Measured properties

Researchers measured O (solid, measured at about half the Debye temperature) and found that its Debye temperature is 91 K. When V is measured, the Debye temperature is 399 K. When La (α, value at 0 K, elastic) is measured, the Debye temperature is 154 K. Researchers measured Ba (resistivity) and found that its Debye temperature is 100 K. When Cu (low-temperature limit T to 0, calorimetric) is measured, the Debye temperature is 344 K. When Hg (solid, mostly from low-temperature calorimetry) is measured, the Debye temperature is 71.9 K. When Cd (calorimetric) is measured, the Debye temperature is 188 K. When Ho (approximate) is measured, the Debye temperature is 175 K. Researchers measured Fe (fit to entire heat capacity curve, calorimetric) and found that its Debye temperature is 453 K. When Pb0.884Cd0.116Te (powder, average of cation and anion sublattice values from atomic displacements, diffraction) is measured, the Debye temperature is 136.6 K. When AlSb (F-43m, zincblende, calorimetric, 200 K) is measured, the Debye temperature is 402 K. When Mg (from low-temperature heat capacity, calorimetric) is measured, the Debye temperature is 400 K.